When Cd (at 10000 nm, polished, near-normal incidence) is measured, the reflectance is 98 %.
Researchers measured InSb (at 371.2 nm) and found that its reflectance is 45 %.
When CuSe (P63/mmc, at 700 nm, klockmannite, R1, lower of the anisotropic pair) is measured, the reflectance is 18.8 %.
Researchers measured Ta (at 4000 nm, approximate) and found that its reflectance is 93 %.
Researchers measured CuPtBiS3 (P212121, at 650 nm, lisiguangite, R1, in air; natural, about 14% Pd on Pt site) and found that its reflectance is 40.8 %.
When MnO (Fm-3m, at 546 nm, halite structure) is measured, the reflectance is 13.9 %.
When Ag (film, at 600 nm, chemically deposited, normal incidence) is measured, the reflectance is 92.6 %.
When Rh (film, at 1200 nm, evaporated on glass, 293 K) is measured, the reflectance is 85 %.
Researchers measured W (at 550 nm, polished, near-normal 15 deg incidence, 298 K) and found that its reflectance is 49.5 %.
When Au (at 650 nm, native gold) is measured, the reflectance is 90 %.
When GaP (at 25000 nm, polished surface) is measured, the reflectance is 66 %.
When Mn3Al2Si3O12 (at 589 nm, spessartine) is measured, the reflectance is 8.3 %.
When Pd (at 450 nm, specular) is measured, the reflectance is 54 %.
Researchers measured Ir (at 1240 nm) and found that its reflectance is 82.2 %.
When Ni3Bi2S2 (at 470 nm, parkerite, in air, polished section, minimum (Rp) vibration direction) is measured, the reflectance is 43.3 %.
Researchers measured Ag (at 1060 nm) and found that its reflectance is 99 %.
When Cu2Pd3Se4 (P21/c, at 650 nm, jagueite, R1, in air) is measured, the reflectance is 45.1 %.
Researchers measured Pb5Sn3Sb2S14 (P-1, at 400 nm, franckeite, R1, lower of two polarisations) and found that its reflectance is 40.9 %.
Researchers measured Cu3Se2 (at 650 nm, umangite, in the basal plane) and found that its reflectance is 20.1 %.
When TiC (at 589 nm) is measured, the reflectance is 47 %.
When Ni3S4 (Fd-3m, at 640 nm, natural mineral, polished section) is measured, the reflectance is 50.5 %.
Researchers measured Pb2Ag3Sb3S8 (P21/c, at 640 nm, diaphorite, R1, polished section of natural mineral) and found that its reflectance is 35.5 %.
Researchers measured Cu9Fe9S16 (P-42m, at 700 nm, mooihoekite) and found that its reflectance is 40.4 %.
Researchers measured NaF (at 40000 nm, polished surface) and found that its reflectance is 75 %.
Researchers measured Mo (at 400 nm, polished, arc melted, relative to magnesium carbonate, 9° incidence, 298 K) and found that its reflectance is 52 %.
Researchers measured SiC (at 193 nm) and found that its reflectance is 41.1 %.
When Bi2PbTe2S2 (P-3m1, at 540 nm, aleksite, natural mineral, weakly anisotropic) is measured, the reflectance is 53.2 %.
When Fe3O4 (at 625 nm, magnetite, mean of many measurements on natural ore, in air, unpolarised) is measured, the reflectance is 19.9 %.
Researchers measured W (at 4000 nm, polished mirror, 298 K) and found that its reflectance is 93 %.
Researchers measured FeAsS (at 580 nm, arsenopyrite, along b) and found that its reflectance is 52.65 %.
Researchers measured CaMnSiO4 (at 589 nm, glaucochroite, maximum of anisotropic reflectance) and found that its reflectance is 7.1 %.
Researchers measured Sb2S3 (at 546 nm, stibnite, along b) and found that its reflectance is 31.1 %.